{"formula": "CdTe", "source": "measured", "Debye temperature [K]": 158}
{"formula": "Ta (chosen to fit specific heat at 100-300 K, calorimetric, 100 to 300 K)", "source": "measured", "Debye temperature [K]": 245}
{"formula": "Bi (from measurements near half the Debye temperature)", "source": "measured", "Debye temperature [K]": 120}
{"formula": "Al (from compressibility, density and Poisson's ratio, isotropic, elastic)", "source": "measured", "Debye temperature [K]": 399}
{"formula": "USnNi (F-43m, MgAgAs type)", "source": "measured", "Debye temperature [K]": 215}
{"formula": "Pb (fit to specific heat near half the Debye temperature, calorimetric)", "source": "measured", "Debye temperature [K]": 88}
{"formula": "S (from specific heat between 1/2 and 3/4 of the Debye temperature, calorimetric)", "source": "measured", "Debye temperature [K]": 180}
{"formula": "Hf (α (hcp))", "source": "measured", "Debye temperature [K]": 252}
{"formula": "Cd85.7Yb14.3 (1/1 approximant)", "source": "measured", "Debye temperature [K]": 144}
{"formula": "Pb0.97Mn0.03Te (elastic)", "source": "measured", "Debye temperature [K]": 160}
{"formula": "Bi (Debye fit where cv is half the Dulong-Petit value, calorimetric)", "source": "measured", "Debye temperature [K]": 120}
{"formula": "Zn (hcp, from low-temperature heat capacity, calorimetric)", "source": "measured", "Debye temperature [K]": 316}
{"formula": "TaB2 (low temperature, acoustic modes only convention, calorimetric)", "source": "measured", "Debye temperature [K]": 452}
{"formula": "YBa2Cu3O6.92 (low-temperature limit, calorimetric)", "source": "measured", "Debye temperature [K]": 430}
{"formula": "LaAl2 (Fd-3m, cubic Laves)", "source": "measured", "Debye temperature [K]": 374}
{"formula": "Cu (from fit over a wider temperature range, calorimetric)", "source": "measured", "Debye temperature [K]": 325}
{"formula": "GaN (P63mc, wurtzite)", "source": "measured", "Debye temperature [K]": 820}
{"formula": "Au (fcc, low-temperature limit, derived from elastic moduli, elastic)", "source": "measured", "Debye temperature [K]": 162}
{"formula": "Fe (α, diffraction)", "source": "measured", "Debye temperature [K]": 409}
{"formula": "Fe (low-temperature limit, calorimetric)", "source": "measured", "Debye temperature [K]": 464}
{"formula": "SrPt4Ge12 (Im-3, filled skutterudite, calorimetric)", "source": "measured", "Debye temperature [K]": 220}
{"formula": "Ba8NiZn7Ge38 (from thermal expansion)", "source": "measured", "Debye temperature [K]": 233}
{"formula": "Ca (α, fcc, 0 K)", "source": "measured", "Debye temperature [K]": 234}
{"formula": "Rb (approximate value)", "source": "measured", "Debye temperature [K]": 55}